Measured properties

| composition | density [kg/m³], measured |
|---|---|
| Zr0.786Y0.214O1.893 (20 wt% Y2O3, no second-phase inclusions) | 5910 |